Reported measurements

Q: What superconducting temperature has been measured for Ti0.75Nb0.25 (Im-3m, β (bcc), quenched from 700 C and cold worked, before annealing)?
A: 7 K.

Task: give the experimental result for Nd1.855Ce0.145CuO3.99 (ceramic, zero resistance).
Answer: superconducting temperature 15.5 K

Q: What superconducting temperature has been measured for NdO0.5F0.5BiS2 (P4/nmm, polycrystal, approximate, 10% of ZFC diamagnetic signal at 2 K, prepared at 700 or 800 C, nominal composition)?
A: 4.5 K.

Q: What superconducting temperature has been measured for Er4.3Rh6Sn18.7 (phase II, re-entrant superconductor, x approximately 0.3)?
A: 1.24 K.

Task: give the experimental result for Pr0.5Ca0.5Ba2Cu3O7 (123).
Answer: superconducting temperature 115 K

Q: What superconducting temperature has been measured for Ta20Nb21Hf20Zr20Ti19 (bcc, arc melted, nominal composition)?
A: 6.9 K.

Task: give the experimental result for InSbSn (I41/amd, A5).
Answer: superconducting temperature 2.5 K

Q: What superconducting temperature has been measured for Nb3Ge (Pm-3n, film, A15, onset, sputtered film)?
A: 23.2 K.

Task: give the experimental result for La7Rh3.
Answer: superconducting temperature 2.58 K

Task: give the experimental result for Pb (mean free path 5090 nm).
Answer: superconducting temperature 7.19 K

Task: give the experimental result for Ba0.7K0.3BiO3 (approximate value).
Answer: superconducting temperature 30 K

Q: What superconducting temperature has been measured for Bi2Sr2CaCu2O8 (Bi2212, maximum value among crystals)?
A: 90 K.

Q: What superconducting temperature has been measured for Bi2Sr2CaCu2O8 (oxygen-doped)?
A: 96 K.

Task: give the experimental result for Nb3Ge (Pm-3n, A15).
Answer: superconducting temperature 23.9 K

Q: What superconducting temperature has been measured for La1.4Nd0.4Sr0.2CuO4 (Nd content approximate (about 0.4))?
A: 17 K.

Q: What superconducting temperature has been measured for Ta0.335Nb0.335Hf0.33 (bcc)?
A: 7.3 K.

Task: give the experimental result for Mo6Se8 (ceramic, Chevrel phase, nominal Mo6.3Se8 sample).
Answer: superconducting temperature 6.3 K

Task: give the experimental result for BiIn2 (P63/mmc, InNi2 type).
Answer: superconducting temperature 5.6 K

Task: give the experimental result for YBa2Cu4O8 (polycrystal, 1-2-4, onset, O2-HIP at 930 C, 19.8% superconducting volume fraction).
Answer: superconducting temperature 83 K

Task: give the experimental result for BaFe2(As0.6P0.4)2 (film, onset, nominal target composition, epitaxial on MgO).
Answer: superconducting temperature 26.5 K

Task: give the experimental result for EuBa2Cu3O7 (ceramic, oxygen deficient, O7-delta).
Answer: superconducting temperature 90 K

Q: What superconducting temperature has been measured for SN (monoclinic polymer (SN)x)?
A: 0.26 K.

Q: What superconducting temperature has been measured for HgBa2Ca2Cu3O8 (film, Hg-1223, zero resistance, c-axis film on SrTiO3, oxygen annealed)?
A: 131 K.

Q: What superconducting temperature has been measured for NbN (film, ultrathin (about 5 nm) sputtered film on sapphire, deposited without heating)?
A: 5.34 K.

Q: What superconducting temperature has been measured for HgBa2Ca2Cu3O8 (oxygen excess present)?
A: 135 K.

Task: give the experimental result for La1.85Sr0.15Cu0.965Ni0.035O4 (powder).
Answer: superconducting temperature 23.8 K

Q: What superconducting temperature has been measured for Bi2Sr2CaCu2O8 (Bi2212, photoemission sample)?
A: 79 K.

Q: What superconducting temperature has been measured for PbSr2CuO5 (film, tetragonal, highest Tc, O5-delta)?
A: 40 K.

Task: give the experimental result for CeCu2Si2 (polycrystal).
Answer: superconducting temperature 0.56 K

Task: give the experimental result for Ti0.4Nb0.55Ta0.05 (cold-drawn wire).
Answer: superconducting temperature 9.8 K

Task: give the experimental result for CdMo5S6 (upper end of transition, lower end 2.60 K).
Answer: superconducting temperature 2.67 K

Q: What superconducting temperature has been measured for Nb2Pd0.8Ru0.2S5 (C2/m, monoclinic, midpoint, 50% of normal-state resistivity, nominal composition)?
A: 6.86 K.